composition	density (experimental) [g/cm³]
BaCrO4 (Pnma, orthorhombic, barite type)	4.498
Nb2O5 (given as specific gravity)	4.47
Ba5Pb2Sn3S13 (orthorhombic, calculated from X-ray cell)	4.863
Cu (wire, from specific gravity, average value)	8.93
NH4I3 (orthorhombic)	3.749
PdS (P42/m, vysotskite)	6.69
AlSb	4.22
Tb2O3 (cubic)	7.934
FeAl2O4 (Fd-3m, hercynite, spinel)	4.35
CuAl4(SO4)(OH)12(H2O)3 (P21, chalcoalumite, measured specific gravity)	2.29
CaSiO3 (α (pseudo-wollastonite), 298 K)	2.904
NH4NO3 (β, 293 K)	1.725